| compound | band gap [eV], experimental |
|---|---|
| Al2O3 (perpendicular orientation) | 8.85 |